Values from experiment

Task: give the experimental result for V3Si (Pm-3n, A15, McMillan).
Answer: electron–phonon coupling constant 1.1